Chromium heminitride (Cr2N) is a metallic conductor, and has no band gap. Nickel chromite's band gap is 1.8 eV. For Cr5B3, the band gap is zero. Chromium monosilicide is a metal ($E_g$ = 0 eV).